According to lab measurements, Fe3O3.995 (powder, magnetite, octahedral Fe2.5+ site, slightly oxygen-deficient, for Fe, 673 K) has a hyperfine field of 31 T.

In the laboratory, Dy2Co7B3 (Co 2c site, for Co, 4.2 K) shows a hyperfine field of 14 T.

According to lab measurements, YBa2Cu3O7 (saturation; dilute Fe dopant, site A (Cu1 chain), oxygen content 7-δ, for Fe) has a hyperfine field of 22 T.

According to lab measurements, SrFe11O19 (P63/mmc, powder, magnetoplumbite, 4f2 site, nominal Fe-deficient composition, for Fe, 298 K) has a hyperfine field of 52 T.

In the laboratory, Lu3Fe5O12 (garnet, tetrahedral A site, for Fe) shows a hyperfine field of 48 T.

According to lab measurements, HgCr2Se4 (Fd-3m, spinel, B site, for Cr, 4.2 K) has a hyperfine field of 18 T.

In the laboratory, Fe3O4 (powder, magnetite, inner sextet, octahedral Fe2+/Fe3+ site; sample partly oxidised, for Fe, 298 K) shows a hyperfine field of 46 T.

In the laboratory, BaFeO2.95 (6H, site II, higher-valence Fe, for Fe, 4 K) shows a hyperfine field of 26 T.